Laboratory data

formula	diffusion prefactor D0 (measured) [cm²/s]
Ni0.717Sb0.283 (polycrystal, β, for Ni, 873 to 1272 K)	0.00054
Fe (γ, for P, 1553 to 1623 K)	28.3
Ti (α, for C, 973 to 1153 K)	5.06
Si (intrinsic, isoconcentration experiment, for As)	60
Fe (lattice diffusion, T >= 325 K, for H)	0.0021
Si (for O, 973 to 1523 K)	0.07
Pb (for Au, 367 to 598 K)	0.0041
Pb (for Sn)	3.96